compound	melting point (lab-measured) [K]
P (white (P4))	317.3
GaSb	976
K	336.2
CuInS2	1300
Pt0.826Rh0.174	2118
CuCl (hexagonal)	703
Tb (bcc)	1633
Bi2O3 (cubic)	1100